Reported measurements

[measured] TaN (Fm-3m, δ, NaCl type, metal-deficient, nitrogen above equiatomic, combustion synthesized): microindentation hardness = 3200 kgf/mm²
[measured] TiB2 (Verneuil crystal, before annealing): microindentation hardness = 2800 kgf/mm²
[measured] Cu (film, deposited at 120 °C, 298 K): microindentation hardness = 240 kgf/mm²
[measured] HoB4: microindentation hardness = 1680 kgf/mm²
[measured] Cu2SnS3 (ZnS type, usually 50 g load): microindentation hardness = 283 kgf/mm²
[measured] Mg2Si (Fm-3m, fluorite, as cast, 36.9 wt% Si, 873 K): microindentation hardness = 180 kgf/mm²
[measured] Mn (film, electrodeposited, 0.21% S in deposit): microindentation hardness = 760 kgf/mm²
[measured] WC (hexagonal): microindentation hardness = 2080 kgf/mm²
[measured] Cr3C2 (polycrystal, load 80-100 g, 10 s; hot-pressed and annealed): microindentation hardness = 2060 kgf/mm²
[measured] Cr2O3: microindentation hardness = 1800 kgf/mm²
[measured] CrSi2: microindentation hardness = 1130 kgf/mm²
[measured] W2C: microindentation hardness = 3000 kgf/mm²
[measured] InAs (zinc blende, 20 g load): microindentation hardness = 330 kgf/mm²
[measured] ZrSi2 (50 g load): microindentation hardness = 1063 kgf/mm²
[measured] W2B5 (along c): microindentation hardness = 2400 kgf/mm²
[measured] BaB6 (120 g load): microindentation hardness = 2900 kgf/mm²
[measured] SiC (6H): microindentation hardness = 3000 kgf/mm²
[measured] HfN (50 g load, 293 K): microindentation hardness = 2000 kgf/mm²
[measured] GaP: microindentation hardness = 940 kgf/mm²
[measured] CrB2 (hexagonal): microindentation hardness = 2250 kgf/mm²
[measured] W2C (50-200 g load): microindentation hardness = 1450 kgf/mm²
[measured] Si ((111) face, 298 K): microindentation hardness = 1050 kgf/mm²
[measured] SiC: microindentation hardness = 3500 kgf/mm²
[measured] VC: microindentation hardness = 2090 kgf/mm²